Measured properties

Task: give the experimental result for Te3Cl2 (P21/n setting).
Answer: monoclinic angle β 101 °